SiC (6H, donor, V4+/V5+, p-type sample, approximate, for V) by measurement -> defect level below the conduction band 1.35 eV
Si (acceptor, for Pt) by measurement -> defect level below the conduction band 0.25 eV
GaP (acceptor, one of two levels, for Co) by measurement -> defect level below the conduction band 0.33 eV
GaAs (for As vacancy) by measurement -> defect level below the conduction band 0.045 eV
Ge (second acceptor level, for Pt) by measurement -> defect level below the conduction band 0.2 eV
Si (donor, off-center substitutional site, for N) by measurement -> defect level below the conduction band 0.33 eV
Ge (donor, substitutional, for P) by measurement -> defect level below the conduction band 0.0126 eV
Si (acceptor, for vacancy) by measurement -> defect level below the conduction band 0.11 eV
GaP (F-43m, zincblende, shallow donor, P site, for Li) by measurement -> defect level below the conduction band 0.091 eV
GaN (film, deep donor, electron trap after 2 MeV proton irradiation, for Ga interstitial) by measurement -> defect level below the conduction band 0.78 eV
GaAs (for As antisite-As vacancy pair) by measurement -> defect level below the conduction band 0.35 eV
GaAs (donor, for Se, 4 K) by measurement -> defect level below the conduction band 0.0059 eV
Si (donor, for Li, 300 K) by measurement -> defect level below the conduction band 0.033 eV
AgBr (donor E', thermal activation energy, chalcogenide ion presumed on halide site, for Se) by measurement -> defect level below the conduction band 0.075 eV
Si (for Bi) by measurement -> defect level below the conduction band 0.0706 eV
BN (cubic, donor, activation energy, for S) by measurement -> defect level below the conduction band 0.32 eV
SiC (4H, for V) by measurement -> defect level below the conduction band 1.1 eV
Si ((-/0), proposed identity, for P-vacancy pair) by measurement -> defect level below the conduction band 0.45 eV
GaP (F-43m, donor, for Li) by measurement -> defect level below the conduction band 0.061 eV
SiC (P63mc, 6H, double acceptor, n-type, irradiated, for divacancy) by measurement -> defect level below the conduction band 0.7 eV
Si (single acceptor, for vacancy-oxygen pair) by measurement -> defect level below the conduction band 0.17 eV
GaAs (EL2, native defect, for As antisite + As interstitial) by measurement -> defect level below the conduction band 0.82 eV
GaP (deep donor, P site, for O) by measurement -> defect level below the conduction band 0.893 eV
Si (neutron-irradiated n-type, electron trap, for vacancy-oxygen pair (A-center)) by measurement -> defect level below the conduction band 0.16 eV
SiC (P63mc, film, 4H, Ti on hexagonal site, n-type epilayer, for Ti) by measurement -> defect level below the conduction band 0.13 eV
Si (Fd-3m, diamond, acceptor, for Au) by measurement -> defect level below the conduction band 0.55 eV
Si (acceptor, atomic configuration uncertain, for Pt) by measurement -> defect level below the conduction band 0.25 eV
GaAs (donor, for Cu) by measurement -> defect level below the conduction band 0.16 eV
Si (donor, interstitial Cr, (0/+), for Cr) by measurement -> defect level below the conduction band 0.222 eV
CaAl4O7 (3+ ground state, optical photoionization threshold, for Tb) by measurement -> defect level below the conduction band 4.78 eV
Si (acceptor, approximate value, for VO (vacancy-oxygen, A-center)) by measurement -> defect level below the conduction band 0.17 eV
Ge (donor, optical ionisation energy, for Bi, 4.2 K) by measurement -> defect level below the conduction band 0.0125 eV